Laboratory data

Q: What highest zone-centre phonon has been measured for GaS (P63/mmc, β, A1g, Raman-active modes, 293 K)?
A: 360.7 cm⁻¹.

Task: give the experimental result for MgF2 (P42/mnm, rutile, A2u LO mode).
Answer: highest zone-centre phonon 625 cm⁻¹

Task: give the experimental result for CuFeS2 (I-42d, chalcopyrite, LO, Γ4 symmetry, 300 K).
Answer: highest zone-centre phonon 385 cm⁻¹

Q: What highest zone-centre phonon has been measured for Na0.12K0.88TaO3 (LO4 mode, 10 K)?
A: 819 cm⁻¹.

Q: What highest zone-centre phonon has been measured for Al2O3 (R-3c, corundum, Eu LO mode)?
A: 900 cm⁻¹.

Q: What highest zone-centre phonon has been measured for GaP (F-43m, zincblende, LO mode)?
A: 403 cm⁻¹.

Task: give the experimental result for NH4Cl (P-43m, δ, ordered CsCl type, N-H stretching mode ν3 (F2), temperature approximate, 180 K).
Answer: highest zone-centre phonon 3126 cm⁻¹

Q: What highest zone-centre phonon has been measured for KTaO3 (LO4 mode, normalized to zero stress, 2 K)?
A: 829 cm⁻¹.

Q: What highest zone-centre phonon has been measured for PtCoO2 (R-3m, delafossite, A1g, highest of Raman-active modes only)?
A: 728 cm⁻¹.

Q: What highest zone-centre phonon has been measured for ZnF2 (P42/mnm, rutile, B2g, highest Raman-active mode; infrared modes not listed, 298 K)?
A: 522 cm⁻¹.

Q: What highest zone-centre phonon has been measured for TiO2 (P42/mnm, rutile, B2g, highest Raman-active mode; infrared modes not listed, 298 K)?
A: 826 cm⁻¹.

Q: What highest zone-centre phonon has been measured for CdS (P63mc, wurtzite, E1 and A1 longitudinal)?
A: 305 cm⁻¹.

Task: give the experimental result for Si0.5Ge0.5 (film, Si-Si LO mode, 150 nm layer on Si, 300 K).
Answer: highest zone-centre phonon 490 cm⁻¹

Q: What highest zone-centre phonon has been measured for Sb (film, A1g mode, crystallised film about 14 monolayers thick on InP (110))?
A: 152 cm⁻¹.

Task: give the experimental result for Fe2O3 (R-3c, corundum, Eu, LO).
Answer: highest zone-centre phonon 662 cm⁻¹

Q: What highest zone-centre phonon has been measured for RbMnF3 (Pm-3m, cubic perovskite, LO mode, B-F stretching)?
A: 452 cm⁻¹.

Q: What highest zone-centre phonon has been measured for AlN (P63mc, wurtzite, E1(LO), unstrained)?
A: 909.6 cm⁻¹.

Q: What highest zone-centre phonon has been measured for Bi2Te3 (R-3m, A1g Raman mode, bulk, 298 K)?
A: 134 cm⁻¹.

Task: give the experimental result for HfSe3 (Ag mode, 298 K).
Answer: highest zone-centre phonon 295 cm⁻¹

Task: give the experimental result for Fe2.8Ti0.2O4 (Fd-3m, inverse spinel, A1g Raman mode).
Answer: highest zone-centre phonon 664.1 cm⁻¹

Q: What highest zone-centre phonon has been measured for Ti4AlN3 (highest Raman-active mode, E1g)?
A: 596 cm⁻¹.

Q: What highest zone-centre phonon has been measured for KTaO3 (LO4 mode, 12 K)?
A: 837 cm⁻¹.

Q: What highest zone-centre phonon has been measured for BaSnO3 (Pm-3m, cubic perovskite, LO3 mode, flux-grown)?
A: 723 cm⁻¹.

Task: give the experimental result for C (Fd-3m, diamond, T2g).
Answer: highest zone-centre phonon 1332 cm⁻¹